Measurements on AlAsO4(H2O)2 (mansfieldite) yield a unit cell of a = 10.08 Å, b = 9.76 Å, c = 8.72 Å. By experiment, one obtains for MnWO4 (monoclinic) a unit cell of a = 4.85 Å, b = 5.772 Å. By experiment, one obtains for Al2Lu3 (P42/mnm) a unit cell of a = 8.051 Å, c = 7.363 Å. By experiment, one obtains for V0.5Ti0.49Mo0.01 (β, bcc) a unit cell of a = 3.155 Å. By experiment, one obtains for Cd3As2 (D5_9) a unit cell of a = 8.95 Å, c = 12.68 Å. By experiment, one obtains for LaHg (Pm-3m, B2 type) a unit cell of a = 3.837 Å. By experiment, one obtains for InSn4 (A_f) a unit cell of a = 3.205 Å, c = 2.995 Å. Measurements on RuSbS (arsenopyrite type, 298 K) yield a unit cell of c = 6.198 Å.